Reported measurements

In the laboratory, Mn0.3Zn0.7Fe2O4 shows a saturation moment per atom of 0.9 μB.

According to lab measurements, Eu8Ga16Ge30 (Pm-3n, type-I clathrate) has a saturation moment per atom of 1 μB.

In the laboratory, Cu0.3Ni0.7 (film, 23.4 nm thick film, at 4.5 kOe, 150 K) shows a saturation moment per atom of 0.17 μB.

In the laboratory, Y3Fe5O12 (garnet) shows a saturation moment per atom of 0.25 μB.

According to lab measurements, Ni80Fe20 (Fm-3m, fcc, 0 K) has a saturation moment per atom of 1 μB.

According to lab measurements, Fe (film, 6 Å thick epitaxial (110) film on W(110), in 500 Oe, 300 K) has a saturation moment per atom of 1.8 μB.

In the laboratory, Gd (P63/mmc, hcp) shows a saturation moment per atom of 7.63 μB.

According to lab measurements, NiFe1.50Al0.50O4 (annealed, extrapolated to 0 K) has a saturation moment per atom of 0.0629 μB.

According to lab measurements, GdMn2Si2 (I4/mmm, powder, ThCr2Si2 type, at 20 kOe, 4.2 K) has a saturation moment per atom of 0.874 μB.

In the laboratory, LuFe2O4 (remanent magnetisation after near-saturation in fields above 230 kOe, along c, 4.2 K) shows a saturation moment per atom of 0.4 μB.

In the laboratory, Fe (ground state) shows a saturation moment per atom of 2.22 μB.

According to lab measurements, Fe (bulk, 4.2 K) has a saturation moment per atom of 2.2 μB.

According to lab measurements, Fe (bcc, 4.2 K) has a saturation moment per atom of 2.21 μB.

In the laboratory, Fe2Zr (Fd-3m, polycrystal, cubic Laves, 298 K) shows a saturation moment per atom of 0.853 μB.

According to lab measurements, Pr2Fe14B (at 2 T, 4.2 K) has a saturation moment per atom of 2.14 μB.

In the laboratory, NdFe4P12 (Im-3, filled skutterudite, at 5 T, 1.4 K) shows a saturation moment per atom of 0.101 μB.

In the laboratory, GdNi5 (Haucke phase) shows a saturation moment per atom of 1.13 μB.

According to lab measurements, Co0.833Cr0.167 has a saturation moment per atom of 0.64 μB.

According to lab measurements, Ni (0 K) has a saturation moment per atom of 0.605 μB.

In the laboratory, Nd2Fe17H2.4 (R-3m, polycrystal, Th2Zn17 type, at 20 C, not low temperature, 293 K) shows a saturation moment per atom of 1.444 μB.

According to lab measurements, NiZn0.5FeTi0.5O4 has a saturation moment per atom of 0.3 μB.

In the laboratory, Ni55Mn20Ga25 (martensite, at 9 T, nominal composition, 10 K) shows a saturation moment per atom of 0.833 μB.

According to lab measurements, La0.60Ba0.40MnO3 (perovskite, maximum field 2 T, 10 K) has a saturation moment per atom of 0.658 μB.

According to lab measurements, NiCo2O4 (spinel) has a saturation moment per atom of 0.214 μB.